Values from experiment

Mo (298.15 K) was studied experimentally, and its heat capacity equals 23.97 J/(mol K). Se (amorphous, vitreous, 298 K) was studied experimentally, and its heat capacity equals 24.6 J/(mol K).